Experimental results

As measured, Zn (hexagonal, 298 K) is found to have an elastic constant C12 of 34.1 GPa.
As measured, Ag0.9808Cd0.0192 (298 K) is found to have an elastic constant C12 of 91.3 GPa.
As measured, ZrSiO4 (I41/amd, zircon) is found to have an elastic constant C12 of 69.2 GPa.
As measured, NbN (film, cubic single-crystal film) is found to have an elastic constant C12 of 152 GPa.
As measured, Mn2SiO4 (700 K) is found to have an elastic constant C12 of 80.6 GPa.
Mg1.84Fe0.16SiO4 (olivine, 298 K) was studied experimentally, and its elastic constant C12 equals 59 GPa.
Gd (hexagonal, 298 K) was studied experimentally, and its elastic constant C12 equals 25 GPa.
As measured, Sr4KLiNb10O30 (293 K) is found to have an elastic constant C12 of 110 GPa.
Al (300 K) was studied experimentally, and its elastic constant C12 equals 60.35 GPa.
GaAs (300 K) was studied experimentally, and its elastic constant C12 equals 53.76 GPa.
As measured, (PbMg0.3333Nb0.6667O3)0.67(PbTiO3)0.33 (poled, small signal) is found to have an elastic constant C12 of 103 GPa.
Gd (300 K) was studied experimentally, and its elastic constant C12 equals 25.59 GPa.